Laboratory data

Ta0.335Y0.111Mo0.224Hf0.11Zr0.11Ti0.11 (Im-3m, bcc) was studied experimentally, and its superconducting temperature equals 3.5 K.
TlBa1.2La0.8CuO5 (zero resistance) was studied experimentally, and its superconducting temperature equals 52 K.